Measured properties

formula, source, density [g/cm³]
CaMgSi2O6 (diopside), lab-measured, 3.283
"(K0.9Na0.06Rb0.05)2(Al1.3Li1.7)2(Al0.64Si3.4)2O20((OH)0.25F0.75)4 (C2/m, lepidolite 1M, from X-ray cell)", lab-measured, 2.825
MgCO3(H2O)3 (nesquehonite), lab-measured, 1.83
Gd (bcc), lab-measured, 7.8
"Sn (A5, 298 K)", lab-measured, 7.3
"CaO (Fm-3m, halite, calculated from molar volume)", lab-measured, 3.35
Mn (298 K), lab-measured, 7.442
"Cu2S (chalcocite, typical value for natural mineral)", lab-measured, 5.65
"Mn5(VO4)2(OH)4 (C2/m, reppiaite, measured specific gravity)", lab-measured, 3.92
"K3UF7 (I41/amd, α', tetragonal)", lab-measured, 4.13
"SiO2 (amorphous, densified (condensed) silica glass)", lab-measured, 2.61
"Si (Fd-3m, diamond, solid at melting point, 1683 K)", lab-measured, 2.3
"Na6K2(Al6Si6O24)(SO4)(H2O)2 (pitiglianoite, calculated from X-ray cell)", lab-measured, 2.394
"XeF6 (solid, 298 K)", lab-measured, 3.56
CaCl2(H2O)6 (antarcticite), lab-measured, 1.715
"Pb4FeSb6S14 (jamesonite, specific gravity)", lab-measured, 5.6
Mg3B2O6 (kotoite), lab-measured, 3.11
PtI4 (298 K), lab-measured, 6.064
"RbBr (cubic, given as specific gravity)", lab-measured, 3.35
"SrSO4 (Pnma, celestine, from X-ray cell)", lab-measured, 3.982
"KPb(UO2)7O5(OH)7(H2O)8 (P21/c, gauthierite, calculated from X-ray cell and empirical formula)", lab-measured, 5.437
"PbBi2S4 (galenabismuthite, 298 K)", lab-measured, 7.04
"Cs2U4O12 (α, rhombohedral, directly measured density)", lab-measured, 7.16
LiYF4, lab-measured, 3.95
"SrVSi2O7 (Cmcm, haradaite)", lab-measured, 3.8
Pb4FeSb6S14 (jamesonite), lab-measured, 5.7
PbO, lab-measured, 9.4
"Cr3Si (Pm-3n, A15)", lab-measured, 6.53
BaAl2Si3O10(H2O)4 (edingtonite), lab-measured, 2.7
"P (black, 293 K)", lab-measured, 2.699
CdCr2Se4, lab-measured, 5.68
Cu3AsS4 (enargite), lab-measured, 4.47